Measured properties

Fe (Im-3m, bcc α, for Fe) | measured | activation energy of diffusion 2.658 eV
Si (for Li) | measured | activation energy of diffusion 0.66 eV
CdTe (Te-saturated, for Te, 783 to 1203 K) | measured | activation energy of diffusion 1.38 eV
Ag (dilute impurity diffusion, for Pb) | measured | activation energy of diffusion 1.65 eV